| composition | formation enthalpy [kJ/mol], experimental |
|---|---|
| AgZn (Pm-3m, β-brass (B2), 298 K) | -6.27 |